Laboratory data

compound & method & thermal conductivity [W/(m K)] \\
\hline
Ti (>99% pure) & experiment & 17 \\
MgO (ceramic, brick, density 3500 kg/m3, 273.15 K) & experiment & 43.031 \\
CaCO3 (R-3c, calcite, average value) & experiment & 3.6 \\
SnSe0.87S0.1I0.03 (polycrystal, n-type, parallel to pressing direction, 773 K) & experiment & 0.3 \\
Bi2Te3 (film, lattice part, in film plane, 1000 nm thick, MBE, 298 K) & experiment & 1.48 \\
Si3N4 (ceramic, hot pressed, 300 to 600 K) & experiment & 20 \\
CaF2 (crystal 2 of 2, 651 K) & experiment & 3 \\
Ag (Fm-3m, fcc, 273 K) & experiment & 435 \\
Na (Im-3m, bcc, 293.15 K) & experiment & 141 \\
Al (Fm-3m, 500 K) & experiment & 237 \\
AlN (P63mc, ceramic, wurtzite, translucent, >99.5% purity, 373 K) & experiment & 130 \\
Al6Si2O13 (mullite, single crystal or low-porosity sintered, 373 K) & experiment & 6.28 \\
W (highest-purity specimen, 300 K) & experiment & 180 \\
ZrO2 (ceramic, monoclinic, undoped, 298 K) & experiment & 7.1 \\
Fe2O3 (hematite, 296 K) & experiment & 15 \\
BeO (ceramic, corrected to zero porosity, 1273 K) & experiment & 20.3 \\
Se (trigonal, 298 K) & experiment & 2.48 \\
MgO (ceramic, sintered, low porosity, 296 K) & experiment & 60 \\
Be (973 K) & experiment & 96 \\
Al2O3 (ceramic, α) & experiment & 32.5 \\
PbTiO3 & experiment & 2 \\
Si3N4 (293 K) & experiment & 20 \\
SiO2 (quartz, natural mineral, along a, 366 K) & experiment & 5.19 \\
U & experiment & 24.4 \\